Experimental results

Q: What unit cell has been measured for Ta2Be (I4/mcm, CuAl2 type)?
A: a = 5.997 Å, c = 4.892 Å.

Q: What unit cell has been measured for MnFe2O4 (Fd-3m, spinel, coexisting with wustite, quenched from 1000 C)?
A: a = 8.515 Å.